## ThO2 (film, at 546 nm, 74.3 nm thick film)
Experimental results
refractive index: 1.838

## Na6Zn8(CO3)11(H2O)8 (at 589 nm)
Experimental results
refractive index: 1.54